When Al (Fm-3m, fcc) is measured, the bulk modulus is 79 GPa.

When Al (298 K) is measured, the bulk modulus is 71 GPa.

Researchers measured FeAl (Pm-3m, B2) and found that its bulk modulus is 150 GPa.

Researchers measured Mg2SiO4 (Pnma, forsterite, adiabatic, 298 K) and found that its bulk modulus is 128.6 GPa.

Researchers measured C60 (Fm-3m, fcc, 298 K) and found that its bulk modulus is 8.4 GPa.

Researchers measured K0.8Na0.2AlSi3O8 (hollandite, isothermal, K' fixed at 4, 300 K) and found that its bulk modulus is 198 GPa.

Researchers measured Nb2AlC and found that its bulk modulus is 209 GPa.

Researchers measured KAlSi3O8 (orthoclase) and found that its bulk modulus is 54 GPa.

When Y is measured, the bulk modulus is 45.5 GPa.

Researchers measured MgSiO3 (R-3, ilmenite, adiabatic, Voigt-Reuss-Hill average, 298 K) and found that its bulk modulus is 212 GPa.

When Sm is measured, the bulk modulus is 37.8 GPa.

Researchers measured C60 (orthorhombic polymer) and found that its bulk modulus is 23.8 GPa.

When W (measurement temperature between 1 and 300 K) is measured, the bulk modulus is 323.2 GPa.

Researchers measured Mn3O4 (powder, hausmannite, isothermal, pressure derivative assumed 4) and found that its bulk modulus is 137 GPa.

Researchers measured TiN (Fm-3m, film, B1, film on MgO substrate) and found that its bulk modulus is 318 GPa.

Researchers measured Ho (P63/mmc, hcp) and found that its bulk modulus is 42 GPa.

Researchers measured LiCl (295 K) and found that its bulk modulus is 31.8 GPa.

When LiCl (Fm-3m, NaCl structure, 298 K) is measured, the bulk modulus is 31.68 GPa.

Researchers measured BeO (P63mc, wurtzite, isothermal, Hill average of single-crystal elastic constants, 298 K) and found that its bulk modulus is 222.83 GPa.

When (Mg0.2Fe0.8)3Al2Si3O12 (Ia-3d, almandite-pyrope (garnet), isothermal, K' fixed at 4.0, 298 K) is measured, the bulk modulus is 186 GPa.

When Ni3P (I-4, schreibersite, isothermal, 3rd-order Birch-Murnaghan fit, powder and single-crystal data combined, 298 K) is measured, the bulk modulus is 195 GPa.

Researchers measured Ti2GaN and found that its bulk modulus is 189 GPa.

Researchers measured ZnSe (F-43m, zincblende, low-temperature limit) and found that its bulk modulus is 64.7 GPa.

When Te is measured, the bulk modulus is 24 GPa.

When AlAs (F-43m, zincblende) is measured, the bulk modulus is 77 GPa.

Researchers measured TlS (I4/mcm, polycrystal, TlSe type (TlS I), 298 K) and found that its bulk modulus is 29 GPa.

Researchers measured Mn3Pt and found that its bulk modulus is 111 GPa.

Researchers measured Na0.47Ca0.53Al1.53Si2.47O8 (plagioclase) and found that its bulk modulus is 71 GPa.

Researchers measured KF (Fm-3m, NaCl type, mean cation polyhedral modulus, equals crystal's by symmetry) and found that its bulk modulus is 29.3 GPa.

When C2N3H (defect-wurtzite) is measured, the bulk modulus is 258 GPa.

Researchers measured KI (Fm-3m, rocksalt, isothermal, from compiled elastic constants, 298 K) and found that its bulk modulus is 11.62 GPa.

When Mg2Al4Si5O18 (ceramic, cordierite, derived from measured Young's and shear moduli, 97% dense) is measured, the bulk modulus is 117 GPa.